formula, source, unit cell
Yb2Ni3B6 (298 K), experimental, a = 7.622 Å
"Nd3Co11B4 (P6/mmm, Ce3Co11B4 type, 298 K)", experimental, a = 5.132 Å
Na2S2O6, experimental, "a = 9.09 Å, c = 5.91 Å"
"Ta2O5 (β, orthorhombic)", experimental, a = 6.192 Å
CaAl2Si6O16(H2O)4 (yugawaralite), experimental, b = 14.008 Å
La1.92Sr0.08CuO4 (I4/mmm), experimental, "a = 3.797 Å, c = 13.186 Å"
Cu2O (cubic), experimental, a = 4.263 Å
"MnI2 (P-3m1, CdI2 type)", experimental, a = 4.14 Å